By experiment, one obtains for Cs2B18O28 (P4122, powder, γ, mean, three-coordinated B, for B-O, 473.2 K) a bond length of 1.356 Å.